Laboratory data

Task: give the experimental result for LaNi (Cmcm, CrB type).
Answer: melting point 715 °C

Q: What melting point has been measured for CdGa2Se4 (congruent)?
A: 963 °C.

Task: give the experimental result for CuAgGeSe3 (principal phase; second phase also present in sample).
Answer: melting point 558 °C

Q: What melting point has been measured for Ca2MgSi2O7 (åkermanite, congruent)?
A: 1454 °C.

Task: give the experimental result for ThB4 (P4/mbm, ThB4 type).
Answer: melting point 2500 °C

Q: What melting point has been measured for TiC (face-centred cubic)?
A: 3180 °C.

Q: What melting point has been measured for CsAgCl2 (incongruent)?
A: 310 °C.

Q: What melting point has been measured for Ca3(PO4)2 (melts with some dissociation)?
A: 1755 °C.

Q: What melting point has been measured for MnSi2 (tetragonal, incongruent)?
A: 1144 °C.

Task: give the experimental result for W.
Answer: melting point 3445 °C

Q: What melting point has been measured for CCl4?
A: -23 °C.

Q: What melting point has been measured for Na2S2 (β)?
A: 480 °C.

Q: What melting point has been measured for FeF3?
A: 1030 °C.

Q: What melting point has been measured for Mo2NiB2?
A: 1430 °C.

Task: give the experimental result for Si3H9N.
Answer: melting point -106 °C

Task: give the experimental result for Rb (bcc).
Answer: melting point 38.89 °C

Task: give the experimental result for SeF6 (under pressure, sublimes at 1 atm).
Answer: melting point -34.6 °C

Q: What melting point has been measured for Re (approximate value)?
A: 3200 °C.

Task: give the experimental result for MgSiO3.
Answer: melting point 1560 °C

Q: What melting point has been measured for KMnF3?
A: 1032 °C.

Task: give the experimental result for RbCdCl3.
Answer: melting point 518 °C

Task: give the experimental result for Na2SiO3.
Answer: melting point 1100 °C

Q: What melting point has been measured for KHg4?
A: 173 °C.

Q: What melting point has been measured for NpN (Fm-3m, rocksalt)?
A: 2830 °C.

Task: give the experimental result for Al2O3 (α, whisker).
Answer: melting point 2082 °C

Task: give the experimental result for KBr (Fm-3m, NaCl type).
Answer: melting point 748 °C

Task: give the experimental result for Sb.
Answer: melting point 622 °C

Task: give the experimental result for O3F2 (solid).
Answer: melting point -190 °C

Task: give the experimental result for Ni6Nb7 (incongruent).
Answer: melting point 1291 °C

Task: give the experimental result for Rh.
Answer: melting point 1955 °C

Task: give the experimental result for Zr(WO4)2.
Answer: melting point 1258 °C

Task: give the experimental result for Ti (coarsely rounded value).
Answer: melting point 1700 °C